Measured properties

formula, source, cohesive energy [kJ/mol]
"Os (P63/mmc, hcp, standard enthalpy of atomisation at 298 K, 298 K)", experimental, 789.9